[measured] BaNi0.5ZnFe16.5O27 (W-type hexagonal ferrite, 293 K): magnetic anisotropy constant = 0.16 MJ/m³
[measured] MnZn (β1, CsCl type, preliminary value, 293 K): magnetic anisotropy constant = 0.0032 MJ/m³
[measured] BaFe12O19 (K1, hexagonal ferrite, 298 K): magnetic anisotropy constant = 0.33 MJ/m³
[measured] BaCo0.3Fe17.7O27 (P63/mmc, W-type hexaferrite, K1, 77 K): magnetic anisotropy constant = 0.254 MJ/m³
[measured] MnAl (P4/mmm, L10, uniaxial Ku, rounded to one digit): magnetic anisotropy constant = 2 MJ/m³
[measured] Mg0.97Fe2.03O4 (polycrystal, spinel, K1, 299 K): magnetic anisotropy constant = -0.0031 MJ/m³
[measured] Gd (uniaxial, 298 K): magnetic anisotropy constant = 0.013 MJ/m³
[measured] Mn1.54Ga (film, perpendicular uniaxial anisotropy, approximate): magnetic anisotropy constant = 1.5 MJ/m³